Experimental results

In the laboratory, PdBi (at 640 nm, sobolevskite, R1, lower reflectance of anisotropic grain) shows a reflectance of 59.3 %.
According to lab measurements, Ni11As8 (P41212, at 589 nm, maucherite, in air, polished section) has a reflectance of 50.6 %.
In the laboratory, Pb13CuSb7S24 (Pmn21, at 400 nm, R1 of bireflectance pair, polished section) shows a reflectance of 38.5 %.
In the laboratory, AgBiTe2 (at 580 nm, volynskite, R1, minimum for anisotropic grain) shows a reflectance of 54 %.
According to lab measurements, Na8(AlSiO4)6Cl2 (at 18000 nm, sodalite) has a reflectance of 3 %.
According to lab measurements, Ag (film, at 578 nm, sputtered) has a reflectance of 94.5 %.
According to lab measurements, Ag (film, at 302 nm, sputtered) has a reflectance of 12 %.
According to lab measurements, Ag (at 450 nm, polished, fresh surface) has a reflectance of 97.1 %.
According to lab measurements, Tl2Cu3FeSe4 (at 640 nm, bukovite, R2, higher of two polarisations) has a reflectance of 26.4 %.
According to lab measurements, PbTe (at 546 nm, altaite) has a reflectance of 69.8 %.
In the laboratory, AsS (realgar, visible light) shows a reflectance of 18.5 %.
According to lab measurements, Au (at 400 nm, polished, near-normal incidence) has a reflectance of 36 %.
In the laboratory, FeS2 (Pa-3, at 589 nm, pyrite) shows a reflectance of 55 %.
In the laboratory, Fe (Im-3m, at 580 nm, bcc, native iron mineral, polished section) shows a reflectance of 57.8 %.
In the laboratory, Cu3AsS4 (at 600 nm, enargite, minimum) shows a reflectance of 26 %.
According to lab measurements, Fe2O3 (at 540 nm, hematite, minimum) has a reflectance of 27 %.